Measured properties

When W5Si3 (tetragonal) is measured, the microindentation hardness is 7.7 GPa.